Experimental results

## CaCO3 (calcite)
Experimental results
Vickers hardness: 1.079 GPa

## Y3Al5O12 (ceramic)
Experimental results
Vickers hardness: 12.6 GPa

## SiO2 (quartz, 298 K)
Experimental results
Vickers hardness: 12 GPa

## Si3N4 (ceramic, hot pressed)
Experimental results
Vickers hardness: 16 GPa

## (Nb0.7Ti0.3)4AlC3 (polycrystal, fully dense, hot-pressed)
Experimental results
Vickers hardness: 4.42 GPa

## BeO
Experimental results
Vickers hardness: 11.172 GPa

## ZrC ((100) face, Meyer hardness, 1.08 HV, load about 2 N)
Experimental results
Vickers hardness: 23.76 GPa

## Ce (γ, fcc, 298 K)
Experimental results
Vickers hardness: 0.235 GPa

## LaPO4 (ceramic, bulk, sintered at 1450 C)
Experimental results
Vickers hardness: 4.5 GPa

## (ZrO2)0.97(Y2O3)0.03 (P42/nmc, ceramic, tetragonal, 98% dense, 10 kg load, 250 nm grains, 298 K)
Experimental results
Vickers hardness: 13.5 GPa

## TiB2 (ceramic, hot isostatically pressed, no reinforcement, 298 K)
Experimental results
Vickers hardness: 24 GPa

## B2O3 (amorphous)
Experimental results
Vickers hardness: 2 GPa

## W2C (P-31m, polycrystal, ε, ordered trigonal, annealed at 1370 K; sample also contains about 15 wt% W)
Experimental results
Vickers hardness: 15.3 GPa

## BeO (P63mc, wurtzite)
Experimental results
Vickers hardness: 15.2 GPa

## (Na2O)0.15(B2O3)0.85 (amorphous, annealed glass, batch composition, load 245 mN, 293 K)
Experimental results
Vickers hardness: 3.28 GPa

## WC (film)
Experimental results
Vickers hardness: 20 GPa

## NaCl (Fm-3m, NaCl structure, 298 K)
Experimental results
Vickers hardness: 0.216 GPa

## Ir (99.93% pure, vacuum annealed 1.5 h at 2273 K, 473 K)
Experimental results
Vickers hardness: 1.58 GPa

## Al (Fm-3m, soft annealed)
Experimental results
Vickers hardness: 0.2 GPa

## Y3Al5O12 (Ia-3d, ceramic, garnet, Nd-doped laser ceramic)
Experimental results
Vickers hardness: 12.8 GPa

## WC (hexagonal, approximate, 298 K)
Experimental results
Vickers hardness: 18 GPa

## Y2.97Nd0.03Al5O12 (mean over 0.2-1 kg loads)
Experimental results
Vickers hardness: 12 GPa

## Si3N4 (P31c, (1-100) face, α, prismatic plane, 298 K)
Experimental results
Vickers hardness: 34 GPa

## PbSe (polycrystal, PECS sintered)
Experimental results
Vickers hardness: 0.44 GPa

## Cr2AlC (polycrystal, 211 MAX phase, load 500 N, grain size 2 um)
Experimental results
Vickers hardness: 6.4 GPa

## SiC (ceramic, densified with 0.5 wt% B4C and 2 wt% C, mostly 6H with some 15R, 298 K)
Experimental results
Vickers hardness: 23.7 GPa

## ZrO2 (ceramic, tetragonal, Y2O3-stabilised)
Experimental results
Vickers hardness: 12 GPa

## Al2O3 (ceramic, 99.5% purity)
Experimental results
Vickers hardness: 16 GPa

## Cu3SbSe4 (298 K)
Experimental results
Vickers hardness: 2 GPa

## TaC (298 K)
Experimental results
Vickers hardness: 18 GPa

## WC (polycrystal, sintered without Co, 180 nm grains, 50 N load)
Experimental results
Vickers hardness: 16.8 GPa

## TiB2 (film, approximate, outer boronized layer on Ti-6Al-4V)
Experimental results
Vickers hardness: 22 GPa